Measured properties

formula, source, solid solubility [per cm³]
"SiC (solubility limit, for Ga)", measured, 1.8e+19
"SiC (P63mc, 4H, maximum, grown by modified Lely method, for N)", measured, 5e+20
"Si (for Co, 1573 K)", measured, 2e+16
"SiC (crystal growth, nitrogen pressure 35 atm, for N, 2723 K)", measured, 2.6e+20
"InAs (codoped, Zn/S = 3:1, total Zn + S, for Zn + S, 1173 K)", measured, 5.8e+20
"SiC (P63mc, (0001) face, 6H, carbon face, for Al, 2498 K)", measured, 5e+20
"Si (for O, 1111 K)", measured, 1.4e+16
"GaAs (for Ag, 1073 K)", measured, 3e+16
"SiC (P63mc, 6H, maximum, above 2500 C, for B)", measured, 2.5e+20
"InAs (co-doped, Zn/S = 3:1, for Zn+S, 1173 K)", measured, 5.8e+20
"Si (for Au, 1373 K)", measured, 4e+16
"SiC (maximum, high temperature (about 2400 C), for N)", measured, 8e+20
"Si (interstitial solubility, for Co, 1373 K)", measured, 8e+15
"SiC (P63mc, (0001) face, 6H, silicon face, for Al, 2073 K)", measured, 5e+20
"SiC (P63mc, (0001) face, 6H, carbon face, for Al, 2073 K)", measured, 3e+19
"Si (maximum, for P, 1423 K)", measured, 1.3e+21